Laboratory data

Q: What Debye temperature has been measured for Eu2O2SO4 (powder, common value for Y, La and Eu compounds, +/-50 K, calorimetric)?
A: 360 K.

Q: What Debye temperature has been measured for Ti (for T near half the Debye temperature, calorimetric)?
A: 355 K.

Q: What Debye temperature has been measured for NaCl (from elastic wave velocities, elastic)?
A: 305 K.

Task: give the experimental result for Mo (elastic, 0 K).
Answer: Debye temperature 474 K

Q: What Debye temperature has been measured for Ar (fcc, from entropy at T, at the zero-pressure volume, calorimetric, 83 K)?
A: 68.42 K.

Task: give the experimental result for Ba8Au5.10Si40.90 (type-I clathrate, calorimetric).
Answer: Debye temperature 404 K

Q: What Debye temperature has been measured for Os (hexagonal)?
A: 500 K.

Q: What Debye temperature has been measured for Cr3Si (film, Bloch-Grüneisen fit with parallel resistor, resistivity)?
A: 439 K.